## Si (maximum, for Al)
Measured results
solid solubility: 2e+19 per cm³

## PbS (saturation of interstitial Cu+, for Cu)
Measured results
solid solubility: 3e+18 per cm³

## Ge (maximum, for As)
Measured results
solid solubility: 8e+19 per cm³

## Ge (maximum, for Bi, 1183 K)
Measured results
solid solubility: 6e+16 per cm³

## Si (for Au)
Measured results
solid solubility: 1.2e+17 per cm³

## SiC (maximum, doped during sublimation growth, for W)
Measured results
solid solubility: 2.5e+17 per cm³

## Ge (maximum, for Li, 1098 K)
Measured results
solid solubility: 7.5e+18 per cm³

## Ge (equilibrium concentration, for Ni, 1073 K)
Measured results
solid solubility: 3.3e+15 per cm³

## SiC (maximum, high temperature (about 2400 C), for Y)
Measured results
solid solubility: 2e+16 per cm³

## SiC (maximum, high temperature (about 2400 C), for B)
Measured results
solid solubility: 2.5e+20 per cm³

## GaAs (maximum, p-type doping, for Be)
Measured results
solid solubility: 5e+19 per cm³

## Si (nominally undoped Si, for Li, 873 K)
Measured results
solid solubility: 5e+18 per cm³

## Si (electrically active concentration, for As, 1373 to 1423 K)
Measured results
solid solubility: 4e+20 per cm³

## Si (for Fe, 1373 K)
Measured results
solid solubility: 3e+15 per cm³

## Si (maximum, at the melting point, for N)
Measured results
solid solubility: 4.5e+15 per cm³

## Si (for Tl, 1360 K)
Measured results
solid solubility: 1.3e+17 per cm³

## Ge (maximum, for Pb, 1143 K)
Measured results
solid solubility: 6e+17 per cm³

## Si (interstitial oxygen, from Arrhenius fit to measured data, for O, 1123 K)
Measured results
solid solubility: 1.35e+16 per cm³

## Ge (for Sb, 1073 K)
Measured results
solid solubility: 1.3e+19 per cm³

## Si (maximum equilibrium, for Ga)
Measured results
solid solubility: 4.5e+19 per cm³

## SiC (maximum, doped during sublimation growth, for Ga)
Measured results
solid solubility: 1.8e+19 per cm³

## SiC (maximum, high temperature (about 2400 C), for Ga)
Measured results
solid solubility: 1.8e+19 per cm³

## Ge (maximum, for Cu)
Measured results
solid solubility: 3.3e+16 per cm³

## Si (for Co, 1573 K)
Measured results
solid solubility: 2.5e+16 per cm³